Values from experiment

In the laboratory, Ti (β, low-temperature term of two-exponential fit, for Ta, 1300 to 1900 K) shows a diffusion prefactor D0 of 0.00072 cm²/s.